{"formula": "Pb4(BO3)2SO4 (monoclinic)", "source": "measured", "unit cell": "a = 6.94 Å, b = 15.88 Å, c = 9.61 Å"}
{"formula": "LuFeCoO4 (R-3m, (1,1)-type)", "source": "measured", "unit cell": "a = 3.42 Å"}
{"formula": "Li6PS5I (F-43m, powder, argyrodite)", "source": "measured", "unit cell": "a = 10.14 Å"}
{"formula": "Cu8SiSe6 (orthorhombic)", "source": "measured", "unit cell": "a = 7.28 Å"}
{"formula": "Cr (I-43m, A12 (αMn type))", "source": "measured", "unit cell": "a = 8.73 Å"}
{"formula": "Fe (Im-3m, α (bcc), 298 K)", "source": "measured", "unit cell": "a = 2.9 Å"}
{"formula": "ZrN0.28 (P63/mmc, α, hexagonal)", "source": "measured", "unit cell": "a = 3.22 Å, c = 5.18 Å"}
{"formula": "Si0.5Ge0.5 (300 K)", "source": "measured", "unit cell": "a = 5.54 Å"}
{"formula": "KBeBP2O8(H2O)0.33 (cubic)", "source": "measured", "unit cell": "a = 12.43 Å"}
{"formula": "PbNb2O6 (tetragonal, 873 K)", "source": "measured", "unit cell": "a = 12.46 Å, c = 3.91 Å"}
{"formula": "Ca(OH)2 (P-3m1, CdI2 type)", "source": "measured", "unit cell": "a = 3.59 Å, c = 4.91 Å"}
{"formula": "UOs2 (Fd-3m, MgCu2 type (C15), 297 K)", "source": "measured", "unit cell": "a = 7.51 Å"}